Laboratory data

[lab-measured] HoMnO3 (orthorhombic, prepared at high pressure): unit cell = a = 5.26 Å
[lab-measured] MnCl2 (R-3m, powder, scacchite): unit cell = a = 3.69 Å, c = 17.52 Å
[lab-measured] NbO (ordered defect NaCl type): unit cell = a = 4.21 Å
[lab-measured] CuLu3.33Pb1.5S7 (monoclinic): unit cell = a = 12.926 Å, b = 3.895 Å, c = 11.992 Å
[lab-measured] Kr (Fm-3m, fcc, below -157.39 °C): unit cell = a = 5.81 Å
[lab-measured] Hg2Mg2F6O (Fd-3m, pyrochlore): unit cell = a = 10.277 Å
[lab-measured] Cu2Ge0.75Sn0.25Se3 (tetragonal): unit cell = a = 5.6 Å, c = 11.08 Å
[lab-measured] Tm9.333(SiO4)6O2 (P63/m): unit cell = a = 9.3 Å, c = 6.666 Å
[lab-measured] BiI3 (trigonal layered): unit cell = a = 7.525 Å, c = 20.703 Å
[lab-measured] UInPd (P-62m, Fe2P type): unit cell = a = 7.414 Å
[lab-measured] La2K3(NO3)9 (powder, cubic, Ce2K3(NO3)9 type): unit cell = a = 13.661 Å
[lab-measured] Ni2Si (δ): unit cell = a = 4.99 Å, b = 3.72 Å, c = 7.03 Å
[lab-measured] GaN (film, hexagonal, epitaxial on (0001) sapphire with AlN buffer, 298 K): unit cell = c = 5.188 Å
[lab-measured] As2Se3 (orpiment type, P21/n setting): unit cell = a = 12.053 Å, b = 9.89 Å, c = 4.277 Å
[lab-measured] CoCl2(H2O)2: unit cell = b = 8.575 Å
[lab-measured] Si (Si-IV (hexagonal diamond), refitted to observed d-spacings; hexagonal structure questioned, 298 K): unit cell = a = 3.82 Å